Measurements on Be (enthalpy of sublimation at 298 K, 298 K) yield a cohesive energy of 78 kcal/mol.
By experiment, one obtains for ThO2 a cohesive energy of 516 kcal/mol.
By experiment, one obtains for Rb (Im-3m, bcc, heat of sublimation) a cohesive energy of 20 kcal/mol.
Measurements on Ga (298 K) yield a cohesive energy of 66 kcal/mol.